Laboratory data

BeO (manufacturer's data) was studied experimentally, and its thermal conductivity equals 250 W/(m K).
As measured, ThO2 (Fm-3m, fluorite, 1273 K) is found to have a thermal conductivity of 2.5 W/(m K).
As measured, V (973 K) is found to have a thermal conductivity of 35.2 W/(m K).
Na (Im-3m, bcc, 293.15 K) was studied experimentally, and its thermal conductivity equals 132.3 W/(m K).